Values from experiment

SiO2 (amorphous, film, from drift mobility of impurity ions in thermal oxide, for K) by measurement -> activation energy of ionic conduction 1.04 eV